{"formula": "WCoB (Pnma)", "source": "experimental", "density [g/cm³]": 14}